Reported measurements

Experiment gives SiC (P63mc, 6H, n-type, with Ni) a Schottky barrier for electrons of 1.2 eV.